Measured properties

compound, source, heat of fusion [kJ/mol]
OsO4 (white), measured, 9.8
"KF (Fm-3m, B1)", measured, 27